When Fe2O3 (α, 2p1/2, for Fe) is measured, the core-level binding energy is 724.4 eV. When Pd0.138Ag0.862 (3d3/2, for Ag) is measured, the core-level binding energy is 373.8 eV. Researchers measured Ca (2p3/2 (L3), for Ca) and found that its core-level binding energy is 346 eV. Researchers measured Ga (3p1/2, for Ga) and found that its core-level binding energy is 103.5 eV. Researchers measured Ga (3d, for Ga) and found that its core-level binding energy is 18.34 eV. When Si ((001) face, 2p3/2, relative to valence band maximum, H-terminated surface, for Si) is measured, the core-level binding energy is 98.7 eV. Researchers measured Yb (3s, for Yb) and found that its core-level binding energy is 2398 eV. When P (2s, for P) is measured, the core-level binding energy is 187 eV. When BiOCl0.5Br0.5 (powder, 2p, lower-energy peak of doublet, nanosheets, for Cl) is measured, the core-level binding energy is 198.4 eV. When Y (2p1/2, for Y) is measured, the core-level binding energy is 2156 eV. When NiO (film, Ni 2p3/2, fitted component of mixed corrosion film on Ni-20%Cu, 86 h in NaCl solution, for Ni) is measured, the core-level binding energy is 854.5 eV. Researchers measured Ge (3d5/2, relative to Fermi level, for Ge) and found that its core-level binding energy is 29 eV.